Al2O3 (R-3c, α (corundum), geometric mean of ordinary (twice) and extraordinary indices) by measurement -> refractive index 1.765
Si (infrared) by measurement -> refractive index 3.45
InP (at 1350 nm) by measurement -> refractive index 3.2
BaTiO3 (at 546 nm, along c) by measurement -> refractive index 2.365
CaCO3 (at 589 nm, aragonite, mean of principal indices) by measurement -> refractive index 1.633
NH4Co(NH3)2(NO2)4 (at 589 nm, least principal value) by measurement -> refractive index 1.73
KMgCl(SO4)(H2O)3 (C2/m, at 589 nm, kainite, least principal value) by measurement -> refractive index 1.495
Al2O3 (R-3c, at 589 nm, corundum, blue sapphire, along c) by measurement -> refractive index 1.764
InSb (at 8000 nm) by measurement -> refractive index 3.99
CaSiO3 (P21/c, at 589 nm, wollastonite-2M (parawollastonite), middle principal value) by measurement -> refractive index 1.63
Fe3Si4O10(OH)2 (at 589 nm, minnesotaite, synthetic, greatest principal value) by measurement -> refractive index 1.618
Fe2O3 (R-3c, at 671 nm, hematite, along c) by measurement -> refractive index 2.78